Laboratory data

Researchers measured Fe0.858Mn0.142 (γ, 0.02 wt% C, for Mn, 1353 to 1723 K) and found that its diffusion prefactor D0 is 0.54 cm²/s.
Researchers measured Fe (Fm-3m, γ (fcc), for O) and found that its diffusion prefactor D0 is 5.8 cm²/s.
When NaCl (vacancy pair contribution only, for Cl) is measured, the diffusion prefactor D0 is 990 cm²/s.
When Fe (Im-3m, α, paramagnetic, for Ni, 1083 to 1173 K) is measured, the diffusion prefactor D0 is 1.3 cm²/s.
When Ag (polycrystal, for V, 1012 to 1218 K) is measured, the diffusion prefactor D0 is 2.72 cm²/s.
When Nb0.025Zr0.95Mo0.025 (polycrystal, for Nb, 1473 to 1773 K) is measured, the diffusion prefactor D0 is 0.076 cm²/s.
Researchers measured Zr (β, bcc, for Zr, 1173 to 1513 K) and found that its diffusion prefactor D0 is 4.2e-05 cm²/s.
Researchers measured Fe (Im-3m, polycrystal, α, for Mn, 1073 to 1173 K) and found that its diffusion prefactor D0 is 0.35 cm²/s.